Measured properties

compound & method & core-level binding energy [eV] \\
\hline
LiNi0.4Mn0.4Co0.2O2 (R-3m, powder, alpha-NaFeO2 type, 2p3/2, referenced to C 1s at 284.8 eV, for Co) & experiment & 780.3 \\
CuAgSe (2p3/2, for Cu) & experiment & 931.9 \\
LiMnO2 (layered, 2p3/2, Mn4+, for Mn) & experiment & 642.4 \\
Cu (3p, Ni Fermi edge zero, for Cu) & experiment & 75.13 \\
CuSO4 (2p3/2, for Cu, 300 K) & experiment & 935.3 \\
Ni (2p3/2, for Ni) & experiment & 852.5 \\
YBa2Cu3O7 (Cu 2p3/2 main peak, for Cu, 298 K) & experiment & 933.6 \\
Cu (film, fcc, 3p, wide survey spectrum, electroless coating, for Cu) & experiment & 77 \\
Re2O7 (4f7/2, referenced to C 1s = 284.6 eV, for Re) & experiment & 46.4 \\
NiTe3O7 (2p3/2, approximate, referenced to C 1s = 284.6 eV, for Ni) & experiment & 855.5 \\
Al2O3 (2p, for Al) & experiment & 73.8 \\
CuIn(Se0.7S0.3)2 (film, 2p3/2, for Cu) & experiment & 932.2 \\
Si (2p3/2, for Si) & experiment & 99.2 \\
Tm (4p1/2, for Tm) & experiment & 382 \\
Rh(NO3)3(H2O)2 (3d5/2, for Rh) & experiment & 310.7 \\
LiNi0.4Mn0.4Co0.2O2 (R-3m, powder, alpha-NaFeO2 type, 2p3/2, referenced to C 1s at 284.8 eV, for Ni) & experiment & 855 \\
Zn(OH)2 (1s, for O) & experiment & 531.6 \\
Ho (5p3/2, for Ho) & experiment & 24.1 \\
MgF2 (2p, for Mg) & experiment & 50.95 \\
Rb (M3, for Rb) & experiment & 239 \\
Cu2ZnSnS4 (film, 2p1/2, PLD film, annealed, for Cu) & experiment & 953 \\
Cu2ZnSnS4 (powder, 3d5/2, ball-milled powder, for Sn) & experiment & 486.3 \\
Cs11O3Rb7 (4d5/2, for Cs) & experiment & 77.4 \\
In2O3 (film, O 1s, lattice oxygen, C 1s set at 284.58 eV, for O, 298 K) & experiment & 529.58 \\
Mg (2p3/2, for Mg) & experiment & 49.2 \\
SbSI (powder, 3d5/2, C 1s at 284.5 eV, for I) & experiment & 618.8 \\
Tm (3p1/2, for Tm) & experiment & 2090 \\
CaCO3 (2p3/2, carbonate formed on metal, for Ca) & experiment & 347.5 \\
Ga2O3 (1s, C 1s set at 284.9 eV, for O) & experiment & 530.9 \\
Tl (4d5/2, for Tl) & experiment & 385 \\
NiAl2O4 (Ni 2p3/2, for Ni) & experiment & 857 \\
Ni(OH)2 (β, 2p3/2, uncharged electrode material, referenced to C 1s 284.6 eV, for Ni) & experiment & 855.8 \\